{"formula": "GaSb ((110) face, amorphous Si on GaSb(110), staggered gaps, with Si, Si's edge is higher)", "source": "lab-measured", "size of the conduction band offset [eV]": 0.49}
{"formula": "ZnS (with Cu2S, ZnS's edge is higher)", "source": "lab-measured", "size of the conduction band offset [eV]": 1.4}
{"formula": "CdTe (amorphous Ge on cleaved CdTe, with Ge, Ge's edge is higher)", "source": "lab-measured", "size of the conduction band offset [eV]": 0.08}
{"formula": "In0.53Ga0.47As (with InP, InP's edge is higher)", "source": "lab-measured", "size of the conduction band offset [eV]": 0.22}
{"formula": "SiO2 (oxide layer on silicon, without image-force lowering, with Si, SiO2's edge is higher)", "source": "lab-measured", "size of the conduction band offset [eV]": 3.1}
{"formula": "Al0.48In0.52As (approximate, lattice-matched to InP, with Ga0.47In0.53As, Al0.48In0.52As's edge is higher)", "source": "lab-measured", "size of the conduction band offset [eV]": 0.51}
{"formula": "HfO2 (ALD film on (-201) Ga2O3, with Ga2O3, HfO2's edge is higher)", "source": "lab-measured", "size of the conduction band offset [eV]": 1.3}
{"formula": "Al2O3 (ALD Al2O3, with GaN, Al2O3's edge is higher)", "source": "lab-measured", "size of the conduction band offset [eV]": 2.1}
{"formula": "Al2O3 (film, with Si, Al2O3's edge is higher)", "source": "lab-measured", "size of the conduction band offset [eV]": 2.1}
{"formula": "ZrO2 (from valence band offset and gap, with Si, ZrO2's edge is higher)", "source": "lab-measured", "size of the conduction band offset [eV]": 1.4}
{"formula": "GaAs (p+-GaAs on n-4H-SiC, surface-activated bonding, annealed at 200 °C, with SiC, 298 K)", "source": "lab-measured", "size of the conduction band offset [eV]": 0.17}
{"formula": "GaN (on 6H-SiC, type-II, with SiC)", "source": "lab-measured", "size of the conduction band offset [eV]": 0.62}